Reported measurements

Q: What unit cell has been measured for Pb10SiGePVCrSeO24F2 (P63/m, powder, apatite, nominal composition)?
A: a = 10.18 Å, c = 7.46 Å.

Q: What unit cell has been measured for CoGe1.5S1.5 (cubic)?
A: a = 8.016 Å.